Experimental results

By experiment, one obtains for KBr (film, mean over transparent range 0.19-50 um) a refractive index of 1.5.
Measurements on CsI (Tl-activated) yield a refractive index of 1.788.